Reported measurements

Task: give the experimental result for NaClO4 (orthorhombic, 298 K).
Answer: formation enthalpy -377.8 kJ/mol

Task: give the experimental result for CdSeO3.
Answer: formation enthalpy -575.3 kJ/mol

Q: What formation enthalpy has been measured for MgS?
A: -347.5 kJ/mol.

Task: give the experimental result for HgS (black, 298 K).
Answer: formation enthalpy -53.56 kJ/mol

Task: give the experimental result for CaI2 (298 K).
Answer: formation enthalpy -535 kJ/mol

Task: give the experimental result for PdS (298 K).
Answer: formation enthalpy -70.709 kJ/mol

Task: give the experimental result for CuTlS (298 K).
Answer: formation enthalpy -82.1 kJ/mol

Task: give the experimental result for PuBi2 (298 K).
Answer: formation enthalpy -126 kJ/mol

Q: What formation enthalpy has been measured for Sc2O3 (298 K)?
A: -1909.9 kJ/mol.

Q: What formation enthalpy has been measured for PbS2O3 (298.15 K)?
A: -661.3 kJ/mol.

Task: give the experimental result for FeS (pyrrhotite, 298.15 K).
Answer: formation enthalpy -100.96 kJ/mol

Task: give the experimental result for Cr2O3.
Answer: formation enthalpy -1127.3 kJ/mol

Q: What formation enthalpy has been measured for K2S2O3 (298 K)?
A: -1173.6 kJ/mol.

Task: give the experimental result for TeO2 (tetragonal, 298 K).
Answer: formation enthalpy -316.3 kJ/mol

Task: give the experimental result for Be3N2 (298 K).
Answer: formation enthalpy -588.5 kJ/mol

Q: What formation enthalpy has been measured for Na3Sb (hexagonal, 298 K)?
A: -227 kJ/mol.

Q: What formation enthalpy has been measured for HgI2 (coccinite, 298 K)?
A: -105.4 kJ/mol.

Task: give the experimental result for CoCl2(H2O)6 (monoclinic, 298 K).
Answer: formation enthalpy -2129.2 kJ/mol

Q: What formation enthalpy has been measured for FeI2(NH3)2?
A: -365 kJ/mol.

Q: What formation enthalpy has been measured for Sn2S3 (orthorhombic, 298 K)?
A: -263.6 kJ/mol.

Task: give the experimental result for RbBr (298 K).
Answer: formation enthalpy -395 kJ/mol

Q: What formation enthalpy has been measured for VN (298 K)?
A: -217 kJ/mol.

Task: give the experimental result for CaSO4(H2O)2 (selenite (gypsum), 298 K).
Answer: formation enthalpy -2022.6 kJ/mol

Task: give the experimental result for V2O3 (298 K).
Answer: formation enthalpy -1219.4 kJ/mol